Values from experiment

Experiments find that SiI4 (129I resonance, relative to ZnTe source, for I, 85 K) has an isomer shift of 0.26 mm/s.

Experiment gives Y(SrBa)Cu2.49Fe0.01(BO3)0.50O5.50 (P4/mmm, polycrystal, vs metallic Fe at RT; species D, tetrahedral Cu(1) site, for Fe, 298 K) an isomer shift of -0.12 mm/s.

Experiment gives Fe2O3 (powder, ε, orthorhombic, against metallic iron; Fe3 site, for Fe, 298 K) an isomer shift of 0.36 mm/s.

Experiment gives Ge (dilute 197Au impurity in the host lattice, against metallic gold, for Au) an isomer shift of 4.5 mm/s.

Experiment gives AuIn2 (against 197Au in Pt source, for Au) an isomer shift of 3.49 mm/s.

Experiment gives SbSBr (against CaSnO3 (121Sn source), for Sb, 77 K) an isomer shift of -14.6 mm/s.

Experiment gives YBa4Cu2.95Fe0.05O8.5 (1-4-3, vs bcc Fe at room temperature; doublet C; vacuum-annealed at 700 C, oxygen content nominal, for Fe, 298 K) an isomer shift of 0.241 mm/s.

Experiment gives CaZrTi0.4Nb0.8Fe0.8O7 (polycrystal, zirconolite, relative to metallic iron at 298 K, octahedral Fe site, for Fe, 298 K) an isomer shift of 0.34 mm/s.

Experiment gives EuS (relative to EuF3, for Eu, 4.2 K) an isomer shift of -11.8 mm/s.

Experiment gives FeOOH (δ, against bcc Fe; large crystallites, for Fe, 295 K) an isomer shift of 0.35 mm/s.

Experiments find that Fe2(SO4)3 (relative to Fe metal, for Fe) has an isomer shift of 0.46 mm/s.